Experimental results

Mn3O4 (hausmannite) by measurement -> density 4.9 g/cm³